Measured properties

Experiment gives Sr (3d3/2, for Sr) a core-level binding energy of 136 eV. Experiments find that Ta2O5 (4d5/2, for Ta) has a core-level binding energy of 230.8 eV. Experiment gives LaH2.2 (5p3/2, for La) a core-level binding energy of 17.6 eV. Experiment gives Au (4p1/2, for Au) a core-level binding energy of 642.5 eV. Experiments find that Sb2O3 (3p3/2, for Sb) has a core-level binding energy of 767 eV. Experiments find that LaH2.9 (3d5/2, for La) has a core-level binding energy of 838.7 eV. Experiments find that Sb (4d, for Sb) has a core-level binding energy of 31.94 eV. Experiments find that La2(CO3)3 (3d3/2 main line, relative to vacuum, for La) has a core-level binding energy of 860.1 eV.